Experimental results

Experiments find that Cd (P63/mmc, hcp, 298 K) has a unit cell of a = 2.97 Å, c = 5.61 Å.
Experiments find that Rb2SnCl6 (160 K) has a unit cell of a = 10.063 Å.
Experiment gives Y3Sc2Ga3O12 (Ia-3d, garnet) a unit cell of a = 12.446 Å.
Experiment gives CuAl2 (θ′ (tetragonal), metastable precipitate in Al-Cu alloy) a unit cell of a = 4.04 Å, c = 5.8 Å.
Experiments find that LuNiGa (TiNiSi type) has a unit cell of a = 6.728 Å, b = 4.189 Å, c = 7.173 Å.
Experiment gives Sm2Ti2O7 (Fd-3m) a unit cell of a = 10.23 Å.
Experiment gives Zr(HPO4)2(H2O)2 (γ-ZrP) a unit cell of a = 5.376 Å, b = 6.636 Å, c = 24.56 Å.
Experiments find that Ca10(SiO4)3(SO4)3F2 (powder, hexagonal) has a unit cell of a = 9.449 Å, c = 6.943 Å.
Experiments find that NbN (film, fcc, sputtered film containing both fcc and hcp NbN) has a unit cell of a = 4.39 Å.
Experiments find that Nb5O12F (orthorhombic) has a unit cell of a = 6.15 Å, b = 18.29 Å, c = 3.92 Å.
Experiment gives Er5Ir4Si10 (P4/mbm, Sc5Co4Si10 type) a unit cell of a = 12.54 Å, c = 4.208 Å.
Experiments find that Li4P2O7 has a unit cell of a = 5.19 Å, b = 13.902 Å, c = 7.901 Å.
Experiments find that CePd2Si2 (I4/mmm, powder, ThCr2Si2 type) has a unit cell of a = 4.237 Å, c = 9.888 Å.
Experiments find that LaMg0.5Ti0.5O3 (perovskite, cubic or pseudocubic cell) has a unit cell of a = 3.932 Å.
Experiments find that ScB2C2 (orthorhombic) has a unit cell of a = 5.175 Å, c = 3.44 Å.
Experiments find that PbZr0.52Ti0.48O3 (tetragonal perovskite, 325 K) has a unit cell of a = 4.046 Å, c = 4.139 Å.
Experiment gives W (bcc, hydrogen annealed at 1400 C) a unit cell of a = 3.165 Å.
Experiment gives Na7F(AsO4)2(H2O)19 (Fd-3c) a unit cell of a = 28.12 Å.
Experiment gives WC0.415 (P-31m, ε-W2C, trigonal, composition from chemical analysis) a unit cell of a = 5.182 Å, c = 4.72 Å.
Experiments find that Sr8Ga16Si30 (Pm-3n, powder, type I clathrate, 298 K) has a unit cell of a = 10.46 Å.
Experiments find that Au0.69Zn0.31 (Fm-3m, fcc (A1), solid solution limit) has a unit cell of a = 4.018 Å.
Experiment gives LiAlSi4O10 (high-temperature quartz type (β-eucryptite type) solid solution, fused natural petalite, hexagonal cell with doubled c axis) a unit cell of c = 10.92 Å.
Experiments find that Fe3C (orthorhombic) has a unit cell of a = 4.514 Å, b = 5.079 Å, c = 6.73 Å.
Experiments find that Ti8O15 (triclinic, A-1 setting, 298 K) has a unit cell of a = 5.534 Å, b = 7.144 Å, c = 37.613 Å.